composition, source, elastic constant C22 [GPa]
"La2CuO4 (orthorhombic, axis 3 normal to Cu-O planes; in-plane axes 1 and 2 not distinguished, 297 K)", experimental, 171
"KY(WO4)2 (dielectric axes frame, X=Nm, Y=Ng, Z=Np)", experimental, 151